According to lab measurements, Ga2O3 (2s, for Ga) has a core-level binding energy of 1300 eV.